MnWO4 (huebnerite, monoclinic, specific gravity of mineral) was studied experimentally, and its density equals 7.12 g/cm³. PbCl2 (288 K) was studied experimentally, and its density equals 5.8053 g/cm³. H2O (R-3c, ice IV, metastable, at 1 atm, 110 K) was studied experimentally, and its density equals 1.272 g/cm³. As measured, Li2Sr6CdGe4S16 (cubic) is found to have a density of 3.587 g/cm³. As measured, Ca3(PO4)2 (R-3m, polycrystal, γ (tuite), natural mineral, X-ray density for ideal composition) is found to have a density of 3.447 g/cm³. TiO2 (I41/amd, anatase) was studied experimentally, and its density equals 3.95 g/cm³. Pt0.8481Ir0.1519 (composition converted from weight percent) was studied experimentally, and its density equals 21.57 g/cm³. AsS (P21/m, realgar, 298 K) was studied experimentally, and its density equals 3.591 g/cm³. Si3N4 (P63/m, β, observed density) was studied experimentally, and its density equals 3.192 g/cm³. As measured, Si (cubic, 298 K) is found to have a density of 2.331 g/cm³. CeAl3(PO4)2(OH)6 (florencite, natural mineral, South West Africa) was studied experimentally, and its density equals 3.695 g/cm³. As measured, Na8Eu2(Si2Te6)2 is found to have a density of 4.355 g/cm³. Mn3Al2Si3O12 (spessartite garnet, mineral, specific gravity) was studied experimentally, and its density equals 4.19 g/cm³. NaAl3(PO4)2(OH)4 (brazilianite) was studied experimentally, and its density equals 2.99 g/cm³. PbSbO2Cl (Cmcm, nadorite, calculated from X-ray cell) was studied experimentally, and its density equals 7.06 g/cm³. CaMg(CO3)2 (dolomite) was studied experimentally, and its density equals 2.89 g/cm³. As measured, Na0.5Ca0.5Al1.5Si2.5O8 (P-1, labradorite) is found to have a density of 2.69 g/cm³. As measured, NaAl3(PO4)2(OH)4 (brazilianite, mineral specific gravity) is found to have a density of 2.98 g/cm³. As measured, Ni3(AsO4)2 (P21/c, xanthiosite) is found to have a density of 5.2 g/cm³. As measured, Na2Cu(CO3)2(H2O)3 (P21/c, chalconatronite, calculated from X-ray cell) is found to have a density of 2.31 g/cm³. As measured, V is found to have a density of 6.111 g/cm³. BeCl2(H2O)4.5 (monoclinic) was studied experimentally, and its density equals 1.58 g/cm³. B2H6 (solid, 90 K) was studied experimentally, and its density equals 0.577 g/cm³. As measured, Ti2Rh is found to have a density of 6.76 g/cm³. Be (fibre, given as relative density) was studied experimentally, and its density equals 1.84 g/cm³. Ba was studied experimentally, and its density equals 3.66 g/cm³. Al2O3 (hexagonal) was studied experimentally, and its density equals 3.965 g/cm³. As measured, KHCO3 (monoclinic, given as specific gravity) is found to have a density of 2.17 g/cm³. Sb (specific gravity) was studied experimentally, and its density equals 6.6 g/cm³. Tc (293 K) was studied experimentally, and its density equals 11.46 g/cm³. Sn4Bi2Se7 (cubic, calculated from X-ray cell) was studied experimentally, and its density equals 6.581 g/cm³. RhAs2 (P21/c, arsenopyrite, 298 K) was studied experimentally, and its density equals 8.127 g/cm³.